Experimental results

## CaBr2
Experimental results
formation enthalpy: -682.8 kJ/mol

## TiF3 (R-3c, 298.15 K)
Experimental results
formation enthalpy: -1435.5 kJ/mol

## BN (298 K)
Experimental results
formation enthalpy: -251 kJ/mol

## Mg2Pb (Fm-3m, calcium fluoride structure)
Experimental results
formation enthalpy: -52 kJ/mol

## CuP2 (298 K)
Experimental results
formation enthalpy: -121 kJ/mol

## PrOCl (298 K)
Experimental results
formation enthalpy: -1014 kJ/mol

## KrF2 (solid, 298 K)
Experimental results
formation enthalpy: 20 kJ/mol

## WSi2 (tetragonal)
Experimental results
formation enthalpy: -91.5 kJ/mol